Reported measurements

According to lab measurements, Si3N4 (ceramic, sintered, 298 K) has a thermal conductivity of 33 W/(m K).

In the laboratory, Mn4B shows a thermal conductivity of 5 W/(m K).

In the laboratory, Ga (along a, 273.2 K) shows a thermal conductivity of 41 W/(m K).

In the laboratory, SiC (ceramic, hot pressed) shows a thermal conductivity of 100 W/(m K).